Experimental results

## CaMoO4 (I41/a, scheelite)
Measured results
thermal conductivity: 0.04 W/(cm K)

## Bi2(SnO3)3 (ceramic, sample density 7.64 g/cm3, 319.1 K)
Measured results
thermal conductivity: 0.026 W/(cm K)

## SiC (ceramic)
Measured results
thermal conductivity: 0.92 W/(cm K)

## InSb
Measured results
thermal conductivity: 0.15 W/(cm K)